## NiSbS (F1 type, cubic)
Experimental results
unit cell: a = 5.91 Å

## Nd3AlSi5ON10 (tetragonal)
Experimental results
unit cell: a = 10.08 Å, c = 4.86 Å